Laboratory data

Experiment gives CsV(P2O7) a unit cell of a = 7.701 Å, b = 9.997 Å, c = 8.341 Å. Experiment gives Sr10(PO4)6F2 (apatite) a unit cell of c = 7.276 Å.